{"formula": "Al2O3 (ceramic, 99.5% pure, 298 to 1273 K)", "source": "measured", "linear thermal expansion coefficient [10⁻⁶/K]": 8.3}